Si (lightly doped n-type, with Hf) by measurement -> Schottky barrier for electrons 0.49 eV
GaAs ((110) face, n-type, clean surface, with Be) by measurement -> Schottky barrier for electrons 0.82 eV
ZnO (film, (0001) face, N-doped, Zn-polar, grown at 300 C, ideality factor 1.8, with Au) by measurement -> Schottky barrier for electrons 0.66 eV
SiC (P63mc, (0001) face, 4H, n-type, as-deposited, ideality 1.17, with Ti) by measurement -> Schottky barrier for electrons 0.91 eV
Si (amorphous, film, hydrogenated a-Si:H, undoped, metal as lower electrode, with Cr) by measurement -> Schottky barrier for electrons 0.72 eV
SiC (P63mc, (000-1) face, 6H, laterally homogeneous, extrapolated to n=1, with Ti) by measurement -> Schottky barrier for electrons 1.1 eV
ZnO (film, (000-1) face, O-terminated surface, before annealing, approximate, with Mn, 298 K) by measurement -> Schottky barrier for electrons 1.1 eV
Si ((111) face, n-type, epitaxial single-crystal CoSi2, with CoSi2) by measurement -> Schottky barrier for electrons 0.65 eV
GaP (n-type, contact without grown oxide, with Au) by measurement -> Schottky barrier for electrons 1.3 eV
GaN (film, with Ni) by measurement -> Schottky barrier for electrons 0.96 eV
GaAs (n-type, with Pd) by measurement -> Schottky barrier for electrons 0.86 eV
Si (n-type Si, about 0.5 ohm cm, with Ag) by measurement -> Schottky barrier for electrons 0.79 eV